By experiment, one obtains for Ni0.77Al0.23(NO3)0.13(CO3)0.05(OH)2(H2O)0.6 (layered double hydroxide) a formation enthalpy of -908.42 kJ/mol.
Measurements on Ag2C2O4 yield a formation enthalpy of -669 kJ/mol.
Measurements on SeO2 (298 K) yield a formation enthalpy of -230.1 kJ/mol.
Measurements on MgCO3 (magnesite, 298 K) yield a formation enthalpy of -1096.2 kJ/mol.
By experiment, one obtains for TlF (Fmmm, orthorhombic, 298 K) a formation enthalpy of -312.5 kJ/mol.
By experiment, one obtains for (NH4)3PO4 (298 K) a formation enthalpy of -1672 kJ/mol.
By experiment, one obtains for MnI2 (298 K) a formation enthalpy of -242.8 kJ/mol.
By experiment, one obtains for Mn3N2 (298 K) a formation enthalpy of -191.63 kJ/mol.
By experiment, one obtains for Ca3(AsO4)2 (298 K) a formation enthalpy of -3330.5 kJ/mol.
By experiment, one obtains for Na3VO4 (298 K) a formation enthalpy of -1763.5 kJ/mol.
Measurements on CuZn (β', 298 K) yield a formation enthalpy of -23.45 kJ/mol.
By experiment, one obtains for KOH (298 K) a formation enthalpy of -424.8 kJ/mol.